Measured properties

- Sn: heat of fusion (experimental) 7 kJ/mol
- S (crI): heat of fusion (experimental) 1.7 kJ/mol
- V2O5 (orthorhombic): heat of fusion (experimental) 65 kJ/mol
- InI (orthorhombic): heat of fusion (experimental) 22 kJ/mol